Reported measurements

As measured, Be (Im-3m, bcc) is found to have a melting point of 1556 K.

Pr (β) was studied experimentally, and its melting point equals 1208 K.

As measured, Y (cubic) is found to have a melting point of 1801 K.

As measured, Ba8Al16Ge30 (Pm-3n, type-I clathrate) is found to have a melting point of 1244 K.

As measured, VN is found to have a melting point of 2573 K.

As measured, Ca2B2O5 (β) is found to have a melting point of 1583 K.

As measured, B is found to have a melting point of 2313 K.

As measured, Er2Si2O7 is found to have a melting point of 2070 K.

As measured, ScB12 (congruent) is found to have a melting point of 2315 K.

Sr2SiO4 was studied experimentally, and its melting point equals 2598 K.

SnSe was studied experimentally, and its melting point equals 1134 K.

As measured, KI is found to have a melting point of 959.2 K.